[experimental] Li0.5Bi0.5MoO4 (ceramic, microwave frequency, 88.5% dense, cold sintered in preheated die): static permittivity = 33.7
[experimental] C (Fd-3m, film, diamond, polycrystalline CVD film): static permittivity = 5.5
[experimental] CaAl2Si2O8 (powder, anorthite, 60 Hz, 250 mesh powder in liquid): static permittivity = 7.05
[experimental] Ca(Li0.2333Nb0.4667Ti0.3)O3 (ceramic, microwave frequency, oxygen-deficient O3-δ): static permittivity = 45
[experimental] Al6Si2O13 (ceramic, mullite, at MHz frequency): static permittivity = 6.5
[experimental] Sr9Ce2Ti12O37 (ceramic, at microwave frequency): static permittivity = 173
[experimental] Ba3MgTa2O9 (ceramic, hexagonal perovskite, at 10 GHz, may be lightly doped (Mn or Nb)): static permittivity = 25
[experimental] Ba0.5Sr0.5TiO3 (ceramic, at 1 kHz, sintered at 1350 C, 298 K): static permittivity = 900
[experimental] Ca5Ta2Ti0.6Hf0.4O12 (ceramic, at 4.4 GHz): static permittivity = 34
[experimental] Pb0.91La0.09Zr0.65Ti0.35O3 (film, sol-gel film, PLZT 9/65/35, nominal composition): static permittivity = 4000
[experimental] Ta2O5: static permittivity = 21.5
[experimental] Zr0.935Y0.065O1.968 (P42/nmc): static permittivity = 26